[measured] SiO2 (P42/mnm, stishovite, 298 K): Grüneisen parameter = 1.4
[measured] Mn2SiO4 (Pnma, olivine, thermodynamic, from Hill average bulk modulus, 298 K): Grüneisen parameter = 1.1
[measured] PrRu4P12 (Im-3, filled skutterudite): Grüneisen parameter = 2.8
[measured] Na (bcc): Grüneisen parameter = 1.2
[measured] Ta (Im-3m, bcc): Grüneisen parameter = 1.8
[measured] Pd: Grüneisen parameter = 2.2
[measured] Ar (fcc): Grüneisen parameter = 2.8
[measured] Be (at normal volume (V/V0 = 1)): Grüneisen parameter = 1.2